Experimental results

formula, source, optical gap [eV]
"TiO2 (I41/amd, film, anatase, one layer, 61 nm, annealed at 500 C, 29% porosity, Tauc plot)", lab-measured, 3.8
"C (Fd-3m, diamond, first observable absorption, clearest specimens, optical absorption)", lab-measured, 5.5
"CdTe (film, cubic, CdCl2 treated, electroplated at 65 C, Tauc plot)", lab-measured, 1.49
"In2O3 (film, direct allowed, 74.3 nm thick, O2 pressure 5E-5 mbar, annealed at 400 C, Tauc plot)", lab-measured, 3.58
"Sb2S3 (film, n-type polycrystalline film, extrapolated photoaction spectrum, photocurrent spectroscopy)", lab-measured, 1.62
"CsTaWO6 (powder, defect pyrochlore, undoped)", lab-measured, 3.8
"LiNbO3 (film, direct, polycrystalline, RF magnetron sputtered, as deposited, optical absorption)", lab-measured, 4.2
"SnO2 (film, spray-deposited, undoped)", lab-measured, 3.95
"MoTe2 (monolayer, direct)", lab-measured, 1.1
"Ca2Ti2O6 (film, pyrochlore, optical transmittance)", lab-measured, 3.3
"CdS (film, thermally evaporated on glass)", lab-measured, 2.43
"As34.25Se65.75 (amorphous, photon energy where absorption coefficient is about 8 cm-1, optical transmission, 298 K)", lab-measured, 1.53
"AlN (amorphous, film, Tauc gap, DC-sputtered, optical transmission)", lab-measured, 4.96
BiCuSeO (diffuse reflectance), lab-measured, 0.84
"CdO (powder, hydrothermal photocatalyst)", lab-measured, 1.9
"Si (Fd-3m, diamond, absorption edge)", lab-measured, 1.11
"As2S3 (amorphous, Tauc gap, 298 K)", lab-measured, 2.36
"BaSr2TeO6 (powder, doped with Dy3+, x = 0.02, diffuse reflectance Tauc plot)", lab-measured, 5.16
"Sr0.895La0.07TiO3 (from absorption edge, steepest-slope extrapolation, UV-Vis diffuse reflectance)", lab-measured, 3.29
"ZnS (film, chemical bath deposited, 1.49 M NH3, as grown)", lab-measured, 3.68
"Si3N4 (amorphous, film, hydrogenated PECVD nitride, NH3:SiH4 10:1, 15% H2, optical transmission)", lab-measured, 5.55
"Sn0.92Sr0.08O2 (film, nominal 8% Sr doping, sol-gel, 3.8 nm crystallites, UV-visible spectroscopy)", lab-measured, 3.76
CdO (approximate value), lab-measured, 2.3
Ag2In2SiSe6 (150 K), lab-measured, 1.74